Measured properties

By experiment, one obtains for InSb (F-43m, ZnS type, approximate value, 300 K) a hole mobility of 0.075 m²/(V s).
By experiment, one obtains for SnTe (Fm-3m, NaCl type, approximate value, 77 K) a hole mobility of 0.32 m²/(V s).
By experiment, one obtains for CdTe (300 K) a hole mobility of 0.0065 m²/(V s).
By experiment, one obtains for GaAs (corrected for carrier velocity spread, 300 K) a hole mobility of 0.048 m²/(V s).
Measurements on CdTe (F-43m, ZnS type, approximate value, 300 K) yield a hole mobility of 0.005 m²/(V s).